composition	activation energy of diffusion (experimental) [eV]
Au (at 0.73-0.95 of melting point, for Pd)	2.02
Co (self-diffusion, for Co)	2.6842